Laboratory data

## MgAl2O4 (Fd-3m, spinel, K' fixed at 4)
Experimental results
bulk modulus: 194 GPa

## H2O (ice VII/VIII, Birch-Murnaghan, extrapolated to zero pressure, 265 K)
Experimental results
bulk modulus: 21 GPa

## Mn (298 K)
Experimental results
bulk modulus: 123.56 GPa

## Ag2Al2Si3O10(H2O)2 (powder, natrolite, ambient phase below 1.05 GPa, O2 pressure medium, B' fixed at 4)
Experimental results
bulk modulus: 38 GPa

## CaMg0.3Fe0.7(CO3)2 (ankerite)
Experimental results
bulk modulus: 91 GPa

## TiH2
Experimental results
bulk modulus: 142 GPa

## KBr (Fm-3m, NaCl type, mean cation polyhedral modulus, equals crystal's by symmetry)
Experimental results
bulk modulus: 15.2 GPa

## CdI2 (P-3m1, CdI2 type, isothermal, Hill average of single-crystal elastic constants, 298 K)
Experimental results
bulk modulus: 18.04 GPa

## BeO (ceramic, α, hexagonal, 99.5% pure, bulk density 2.90 g/cm3)
Experimental results
bulk modulus: 241 GPa

## Yb (polycrystal, 300 K)
Experimental results
bulk modulus: 14.1 GPa

## CoO
Experimental results
bulk modulus: 180 GPa

## NaCl (Fm-3m, rock salt, adiabatic, 300 K)
Experimental results
bulk modulus: 24.66 GPa

## TlBr (from single-crystal elastic constants, 300 K)
Experimental results
bulk modulus: 22.4 GPa

## Be (hexagonal, Reuss value from single-crystal elastic constants, 200 K)
Experimental results
bulk modulus: 115.7 GPa

## C (Fd-3m, diamond, derived from measured elastic constants)
Experimental results
bulk modulus: 442 GPa

## Co2SiO4 (Fd-3m, γ (spinel), isothermal, Birch-Murnaghan fit with K' fixed at 4)
Experimental results
bulk modulus: 206 GPa

## CrVAlC
Experimental results
bulk modulus: 219 GPa

## FeS2 (pyrite, from measured single-crystal elastic constants)
Experimental results
bulk modulus: 143 GPa

## NaAlSi3O8 (albite)
Experimental results
bulk modulus: 58 GPa

## MgO (periclase, adiabatic)
Experimental results
bulk modulus: 163 GPa

## C (fcc C60)
Experimental results
bulk modulus: 9.5 GPa

## SiO2 (amorphous)
Experimental results
bulk modulus: 40 GPa

## KBr (Fm-3m, rock salt, isothermal)
Experimental results
bulk modulus: 18 GPa